Al3(UO2)(PO4)3(OH)2(H2O)13 (moreauite) was studied experimentally, and its monoclinic angle β equals 92 °. As measured, CsHSO4 is found to have a monoclinic angle β of 119 °. I3Cl2AlCl4 (143 K) was studied experimentally, and its monoclinic angle β equals 110 °. Tb2WO6 was studied experimentally, and its monoclinic angle β equals 111 °. As measured, Pb9As13S28 (liveingite, monoclinic) is found to have a monoclinic angle β of 90 °. Tl0.3MoO3 (blue bronze) was studied experimentally, and its monoclinic angle β equals 118 °. KFeSi3O8 (Fe-sanidine, 298 K) was studied experimentally, and its monoclinic angle β equals 116 °. KDyP4O12 (α) was studied experimentally, and its monoclinic angle β equals 91 °. As measured, As2S3 (orpiment) is found to have a monoclinic angle β of 91 °. Na6B18Se17 (293 K) was studied experimentally, and its monoclinic angle β equals 91 °. As measured, F2 (α (monoclinic)) is found to have a monoclinic angle β of 102 °. As measured, EuAl3(BO3)4 (monoclinic C2/c) is found to have a monoclinic angle β of 103 °.